Values from experiment

As measured, HfO2 (tetragonal) is found to have a static permittivity of 28. As measured, Al2O3 (ceramic, at 912 MHz, sintered, density 3.91 g/cm3, 295 K) is found to have a static permittivity of 9.3. As measured, Al2O3 (ceramic, at 1 MHz, 99% alumina, 298 K) is found to have a static permittivity of 9.2. CdS (P63mc, wurtzite) was studied experimentally, and its static permittivity equals 8.6. Ni0.5Zn0.5Fe2O4 (ceramic, microwave frequency) was studied experimentally, and its static permittivity equals 11. As measured, CeTiTaO6 (ceramic, aeschynite, at microwave frequency) is found to have a static permittivity of 46. As measured, KAlSi3O8 (adularia, larger in-plane principal value, along principal axis in ac plane, 42.5 deg from c) is found to have a static permittivity of 5.3. SbSI (ferroelectric, clamped (constant strain), near the Curie point, along c, 291.05 K) was studied experimentally, and its static permittivity equals 2050. NaBi(MoO4)2 (I41/a, scheelite type, along a) was studied experimentally, and its static permittivity equals 37. As measured, Al2O3 (R-3c, sapphire, at 35 GHz, along c, 296 K) is found to have a static permittivity of 12. As measured, Ba0.81Ca0.19TiO3 (ceramic, poled ceramic, along poling direction, 298 K) is found to have a static permittivity of 810. (Ca0.4Sm0.4TiO3)0.4(Li0.5Nd0.5TiO3)0.6 (ceramic, perovskite, at microwave frequency) was studied experimentally, and its static permittivity equals 110.